Values from experiment

As measured, CaCO3 (R-3c, calcite, uncorrected for thermal motion, for C-O, 215 K) is found to have a bond length of 1.3 Å.
As measured, Ba3Si4Ta6O23 (P-62m, shortest Ba-O, Ba-O(4), for Ba-O) is found to have a bond length of 2.8 Å.
As measured, GdP (Fm-3m, NaCl type (B1), for Gd-P) is found to have a bond length of 2.9 Å.
As measured, Cu0.85V2O5 (Cm, ε, monoclinic, shortest bond at Cu2 site, for Cu-O) is found to have a bond length of 1.9 Å.
Rb2Cu(SO4)2(H2O)6 (Tutton salt, Cu-O(7), intermediate bond, for Cu-O, 77 K) was studied experimentally, and its bond length equals 2 Å.
TlSbTe2 (R-3m, for Tl-Te) was studied experimentally, and its bond length equals 3.3 Å.
KMnCl3(H2O)2 (longer of two listed Mn-Cl bonds, for Mn-Cl) was studied experimentally, and its bond length equals 2.6 Å.
Mn7SbAsO12 (Imma, manganostibite, Mn(1) site, shortest, for Mn-O) was studied experimentally, and its bond length equals 2 Å.
U2AlCu3 (P63/mmc, MgZn2 type, for U-Cu) was studied experimentally, and its bond length equals 2.7 Å.
As measured, La0.8Ca0.2Cr0.9Co0.1O3 (powder, orthorhombic perovskite, La-O2 bond, for La-O) is found to have a bond length of 2.5 Å.
As measured, CsNb4Cl11 (cross-linking bond in cluster, for Nb-Nb) is found to have a bond length of 2.8 Å.
Au (fcc, for Au-Au, 298 K) was studied experimentally, and its bond length equals 2.9 Å.
CaC2 (tetragonal CaC2 (I), for C-C) was studied experimentally, and its bond length equals 1.2 Å.
As measured, MnP4 (monoclinic 8-layer (8L), average, P atoms with three P neighbours, for P-P) is found to have a bond length of 2.2 Å.
As measured, RhAs3 (Im-3, skutterudite, shorter side of pnicogen rectangle, for As-As) is found to have a bond length of 2.5 Å.
As measured, K2ZrO3 (Pnma, for Zr-O) is found to have a bond length of 1.9 Å.
As measured, CrSb2 (loellingite, four of the six metal-anion bonds, for Cr-Sb, 298 K) is found to have a bond length of 2.7 Å.
As measured, Fe7Se8 (NiAs-related hexagonal, for Fe-Se) is found to have a bond length of 2.5 Å.
As measured, V3Au (Pm-3n, A15, for V-V) is found to have a bond length of 2.4 Å.
As measured, NbOCl3 (P42/mnm, for Nb-Cl) is found to have a bond length of 2.2 Å.
As measured, KFeS2 (C2/c, shorter of two distances, for Fe-S) is found to have a bond length of 2.2 Å.
CaS (Fm-3m, rock-salt, for Ca-S) was studied experimentally, and its bond length equals 2.8 Å.
ZrF4 (average, for Zr-F) was studied experimentally, and its bond length equals 2.1 Å.
KH2PO4 (Fdd2, orthorhombic ferroelectric, oxygen with close hydrogen, for P-O, 77 K) was studied experimentally, and its bond length equals 1.6 Å.